Values from experiment

| formula | diffusion prefactor D0 [cm²/s], lab-measured |
|---|---|
| Li (first of two exponential terms, 6Li tracer, for Li, 220 to 454 K) | 0.19 |
| Fe (Fm-3m, γ (fcc), for N) | 0.91 |